Laboratory data

Ni (elastic) by measurement -> Debye temperature 436 K
Mo0.5Re0.5 (β (bcc), calorimetric) by measurement -> Debye temperature 320 K
Zr (Debye fit to heat capacity where Cv is about half the Dulong-Petit value, calorimetric) by measurement -> Debye temperature 250 K
Zr (hexagonal) by measurement -> Debye temperature 288 K
NaI (Fm-3m, NaCl type, approximate, temperature dependent) by measurement -> Debye temperature 170 K
Si (adamantine) by measurement -> Debye temperature 648 K
KF (Fm-3m, NaCl structure, from Debye-Waller factors, diffraction, 298 K) by measurement -> Debye temperature 316 K
W (calorimetric) by measurement -> Debye temperature 388 K
FeRh(CN)6 (diffraction) by measurement -> Debye temperature 274 K
I8Sn24P19.3 (type-I clathrate, diffraction) by measurement -> Debye temperature 225 K
Ni (fcc) by measurement -> Debye temperature 456 K
NaBr (Fm-3m, rock salt, Hill average of room-temperature elastic constants, elastic, 295 K) by measurement -> Debye temperature 210.6 K
Re (low-temperature limit, calorimetric) by measurement -> Debye temperature 450 K
Pb (from specific heat at moderately high temperatures, calorimetric) by measurement -> Debye temperature 86 K
ZnS by measurement -> Debye temperature 336 K
Mn2SiO4 (derived from measured elastic moduli at T, elastic, 400 K) by measurement -> Debye temperature 530 K
Mn (α) by measurement -> Debye temperature 476 K
NaBrO3 (from elastic constants, BrO3 counted as one unit, elastic) by measurement -> Debye temperature 217 K
YBa2Cu3O7 (Y-123, approximate, sample with single transition, fit for T^2 = 0.16-36 K2, calorimetric) by measurement -> Debye temperature 374 K
PbTe (from measured sound speeds, elastic, 300 K) by measurement -> Debye temperature 164 K
Ba8Au4.85Si41.15 (type-I clathrate, calorimetric) by measurement -> Debye temperature 418 K
KCl (near 0 K, from T^3 law, calorimetric) by measurement -> Debye temperature 233 K
Co (from data between half the Debye temperature and the Debye temperature, calorimetric) by measurement -> Debye temperature 380 K
La2S3 (β (tetragonal), from lattice specific heat at 70 K, calorimetric, 70 K) by measurement -> Debye temperature 320 K